Values from experiment

MoS2 was studied experimentally, and its melting point equals 2380 °C.
NiAs (niccolite) was studied experimentally, and its melting point equals 962 °C.
IF7 was studied experimentally, and its melting point equals 4.5 °C.
As measured, B4.3C (congruent) is found to have a melting point of 2450 °C.
LiRbBeF4 (congruent) was studied experimentally, and its melting point equals 560 °C.
ZrC was studied experimentally, and its melting point equals 3570 °C.
Gd2Si2O7 (incongruent) was studied experimentally, and its melting point equals 1720 °C.
As measured, S (monoclinic γ (S III), natural melting point, to equilibrated melt) is found to have a melting point of 103 °C.
Se (grey) was studied experimentally, and its melting point equals 220 °C.
As measured, TiBr4 is found to have a melting point of 39 °C.
As measured, Cs is found to have a melting point of 26 °C.
Cu24As12S31 (incongruent) was studied experimentally, and its melting point equals 578 °C.
Mg2SiO4 (olivine) was studied experimentally, and its melting point equals 1890 °C.
As measured, GaSb (F-43m, zincblende) is found to have a melting point of 712 °C.
CsMnBr3 (P63/mmc, CsNiCl3 type, approximate, within 10 C) was studied experimentally, and its melting point equals 565 °C.
As measured, Ce2S3 (γ) is found to have a melting point of 1890 °C.
As measured, K2CO3 is found to have a melting point of 892 °C.
YBe13 (approximate) was studied experimentally, and its melting point equals 1920 °C.
As measured, ZnSb is found to have a melting point of 548 °C.
As measured, ZrS2 is found to have a melting point of 1450 °C.
KAuCl4 (monoclinic) was studied experimentally, and its melting point equals 357 °C.
XeF2(NbF5)2 was studied experimentally, and its melting point equals 88 °C.
BaAl2Si2O8 (celsian) was studied experimentally, and its melting point equals 1710 °C.
As measured, NaRbZrF6 (congruent) is found to have a melting point of 642 °C.
TlSr2I5 (doped with 3% Eu) was studied experimentally, and its melting point equals 480 °C.
As measured, LaB4 (tetragonal) is found to have a melting point of 1800 °C.
As measured, Ru7B3 (incongruent, approximate) is found to have a melting point of 1660 °C.
Ni(NO3)2(H2O)6 (melts in its water of crystallisation) was studied experimentally, and its melting point equals 56 °C.
As measured, V (lower-purity metal) is found to have a melting point of 1860 °C.
As measured, FeCl3(H2O)6 is found to have a melting point of 36 °C.
As measured, Ti (bcc β) is found to have a melting point of 1670 °C.
VN (fcc metal lattice) was studied experimentally, and its melting point equals 2050 °C.